Values from experiment

When LaPO4 (P21/c, monazite, congruent, approximate) is measured, the melting point is 2070 °C.

When Fe2O3 is measured, the melting point is 1594 °C.

Researchers measured EuGe2 and found that its melting point is 1350 °C.

When NaMgF3 (congruent) is measured, the melting point is 1023 °C.

When Ba3MgTa2O9 (perovskite) is measured, the melting point is 3100 °C.

Researchers measured Ni2Si (δ, incongruent) and found that its melting point is 1255 °C.

Researchers measured SbBr3 and found that its melting point is 96.8 °C.

Researchers measured P2O5 and found that its melting point is 580 °C.

Researchers measured Cs2CoCl4 and found that its melting point is 597 °C.

Researchers measured PbS (maximum melting composition, 0.03 mol % excess Pb, 0.1 atm) and found that its melting point is 1127 °C.

When FeTi (Pm-3m, CsCl type) is measured, the melting point is 1317 °C.

When B4H9Br (2-bromo isomer) is measured, the melting point is -37 °C.